Laboratory data

As measured, Pb (solid at melting point) is found to have a density of 11.1 g/cm³. Be2SiO4 (hexagonal) was studied experimentally, and its density equals 2.99 g/cm³. As measured, EuSO4 (Pnma, BaSO4 type) is found to have a density of 5.38 g/cm³. (NH4)2HPO4 (288 to 298 K) was studied experimentally, and its density equals 1.62 g/cm³. BeI2 (printed as specific gravity) was studied experimentally, and its density equals 4.33 g/cm³. As measured, Fe25(PO4)14(OH)24 (P43212, lipscombite) is found to have a density of 3.7 g/cm³. NaBi(MoO4)2 (I41/a, scheelite type) was studied experimentally, and its density equals 5.71 g/cm³. B4C (hexagonal, theoretical density) was studied experimentally, and its density equals 2.515 g/cm³. As measured, AcBrO (298 K) is found to have a density of 7.89 g/cm³. As measured, GaAs (from 300 K density and measured thermal expansion, 1000 K) is found to have a density of 5.249 g/cm³. Ca5Si6O17(H2O)5 (Imm2, orthotobermorite 11 A, X-ray density, idealised formula) was studied experimentally, and its density equals 2.6 g/cm³. UO2F2 was studied experimentally, and its density equals 6.37 g/cm³.